CsBa2GeS4Cl ($E_g$ = 3.33 eV) is a wide-gap material. CsBi4Te6 has a gap of 0.1 eV.